Values from experiment

In the laboratory, EuF2 (Fm-3m, fluorite, adiabatic, from single-crystal constants, 300 K) shows a bulk modulus of 64 GPa.
According to lab measurements, InAs (F-43m, zincblende) has a bulk modulus of 59 GPa.
According to lab measurements, Mo (bcc, from measured elastic constants) has a bulk modulus of 263 GPa.
In the laboratory, CaMoO4 (Reuss value from single-crystal elastic constants, 298 K) shows a bulk modulus of 80 GPa.
According to lab measurements, MgO (Fm-3m, rock salt, isothermal, from single-crystal constants, 300 K) has a bulk modulus of 161 GPa.
In the laboratory, Fe3O4 (Fd-3m, magnetite (spinel), K' fixed at 4.0, 298 K) shows a bulk modulus of 183 GPa.
According to lab measurements, Al (300 K) has a bulk modulus of 76 GPa.
In the laboratory, AgCl (derived from single-crystal elastic constants, 230 K) shows a bulk modulus of 46 GPa.
According to lab measurements, GaP (F-43m, zincblende) has a bulk modulus of 91 GPa.
In the laboratory, Ar (solid, isothermal, 77 K) shows a bulk modulus of 1.4 GPa.
According to lab measurements, Mo (isothermal, pressure derivative fixed from ultrasonics) has a bulk modulus of 267 GPa.
According to lab measurements, SrO (from single-crystal elastic constants, 240 K) has a bulk modulus of 84 GPa.
According to lab measurements, MnS has a bulk modulus of 72 GPa.
According to lab measurements, Mg2SiO4 (α, adiabatic, 298 K) has a bulk modulus of 129 GPa.
According to lab measurements, BaSO4 (barite, isotropic polycrystalline average) has a bulk modulus of 54 GPa.
According to lab measurements, Ge has a bulk modulus of 75 GPa.
According to lab measurements, AlN (hexagonal) has a bulk modulus of 220 GPa.
According to lab measurements, W has a bulk modulus of 333 GPa.
In the laboratory, Au (typical value) shows a bulk modulus of 165 GPa.
In the laboratory, As2Se3 (amorphous, isothermal, 298 K) shows a bulk modulus of 14 GPa.
In the laboratory, MgO shows a bulk modulus of 160 GPa.
According to lab measurements, Re (measurement temperature between 1 and 300 K) has a bulk modulus of 372 GPa.
In the laboratory, Hf3N4 shows a bulk modulus of 227 GPa.
According to lab measurements, Cd (isothermal, 298 K) has a bulk modulus of 47 GPa.